formula, source, heat of adsorption [kcal/mol]
"W ((111) face, metal-N bond energy, per N atom relative to free N atoms, for N)", experimental, 151
"W (gas phase, for H2)", experimental, 45
"C (powder, graphite, graphitized carbon black, isosteric heat, for cis-1,3-pentadiene)", experimental, 8.4
"Mo ((100) face, low coverage, dissociative adsorption, for H2)", experimental, 24
"W ((100) face, M-H bond energy, relative to free H atoms, derived from H2 desorption energy, for H)", experimental, 68
"C (graphite, graphitized carbon black, initial differential heat, approximate, for s-butanol)", experimental, 8.9
"Pt ((111) face, M-H bond energy, relative to free H atoms, derived from H2 desorption energy, for H)", experimental, 61
CuCl (for C2H4), experimental, 8.3